Laboratory data

According to lab measurements, TlBa2Ca0.5Nd0.5Cu2O7 (1212, zero resistance) has a superconducting temperature of 40 K.